Values from experiment

- Fe0.947O (Fm-3m, wüstite, 298.15 K): formation enthalpy (measured) -266.9 kJ/mol
- CuBr2 (298 K): formation enthalpy (measured) -141.42 kJ/mol
- CaCl2 (hydrophilite, 298 K): formation enthalpy (measured) -795 kJ/mol
- SrHfO3 (monoclinic, 298 K): formation enthalpy (measured) -1783.6 kJ/mol
- CuO (rounded value given as exercise data, 298 K): formation enthalpy (measured) -155 kJ/mol
- Al3V (ξ): formation enthalpy (measured) -110 kJ/mol
- As4O6 (monoclinic, 298 K): formation enthalpy (measured) -1309.6 kJ/mol
- PuO1.61 (bcc, 298.15 K): formation enthalpy (measured) -875.5 kJ/mol
- GdC2 (298 K): formation enthalpy (measured) -110 kJ/mol
- LiClO4: formation enthalpy (measured) -380 kJ/mol
- Mn(NH4)2(SO4)2(H2O)6 (monoclinic, 298 K): formation enthalpy (measured) -4045 kJ/mol
- Nb2O5 (powder, 298.15 K): formation enthalpy (measured) -1899.5 kJ/mol
- CaCO3 (298 K): formation enthalpy (measured) -1211.3 kJ/mol
- Ca(NH2)2: formation enthalpy (measured) -384 kJ/mol
- SrSO4 (Pnma, celestite, 298 K): formation enthalpy (measured) -1453.2 kJ/mol
- AgBr (298 K): formation enthalpy (measured) -99.16 kJ/mol